Values from experiment

compound	diffusion prefactor D0 (experimental) [cm²/s]
UO2 (polycrystal, 3He, implanted, for He)	5e-06
MgAl2O4 (Fd-3m, spinel, for O)	0.0022
Ni (Fm-3m, fcc, for C)	0.05
BeO (tritium as diffusing species, for H, 573 to 1473 K)	1.3e-06
Ni (polycrystal, for U, 1248 to 1348 K)	1
Zn0.988Al0.012 (for Zn)	0.0001
Co (polycrystal, γ, for Ni, 1403 to 1643 K)	0.4
Ni0.473Al0.527 (δ, for Co, 1323 to 1623 K)	0.047